In the laboratory, Ti0.5Nb0.5C (Fm-3m, rock-salt, for Nb, 2393 to 2553 K) shows an activation energy of diffusion of 120 kcal/mol.

In the laboratory, Ni (below 1 at% Mo, for Mo) shows an activation energy of diffusion of 68.9 kcal/mol.

According to lab measurements, Ti (Im-3m, polycrystal, β, for Sc, 1213 to 1863 K) has an activation energy of diffusion of 32.4 kcal/mol.

According to lab measurements, Mg (for In, in the basal plane, 747 to 906 K) has an activation energy of diffusion of 34 kcal/mol.

In the laboratory, H2O (ice, approximate value, for O) shows an activation energy of diffusion of 16 kcal/mol.

In the laboratory, Ni (fcc, for C) shows an activation energy of diffusion of 33 kcal/mol.

According to lab measurements, Ni (for Ni) has an activation energy of diffusion of 67 kcal/mol.

In the laboratory, Fe0.7275Ni0.25Mo0.0225 (for Fe, 1273 to 1473 K) shows an activation energy of diffusion of 96 kcal/mol.

According to lab measurements, Co (chemical diffusion, 0-5 at% W, for W, 1373 to 1573 K) has an activation energy of diffusion of 56.9 kcal/mol.

According to lab measurements, KMg3(AlSi3O10)(OH)2 (phlogopite, radiogenic argon release, for Ar) has an activation energy of diffusion of 67 kcal/mol.

In the laboratory, Al3Fe (polycrystal, for Al, 823 to 873 K) shows an activation energy of diffusion of 28 kcal/mol.

According to lab measurements, Zn (for Zn, in the basal plane) has an activation energy of diffusion of 24.3 kcal/mol.

In the laboratory, Fe0.75Pt0.25 (polycrystal, for Pt, 1053 to 1693 K) shows an activation energy of diffusion of 63.4 kcal/mol.

In the laboratory, Zr (Im-3m, polycrystal, β, second of two Arrhenius terms, for Mo, 1173 to 1908 K) shows an activation energy of diffusion of 68.55 kcal/mol.

According to lab measurements, Cu (for Pb, 1006 to 1225 K) has an activation energy of diffusion of 43.56 kcal/mol.

According to lab measurements, Ag0.7Zn0.3 (65Zn tracer, for Zn, 773 to 973 K) has an activation energy of diffusion of 35.2 kcal/mol.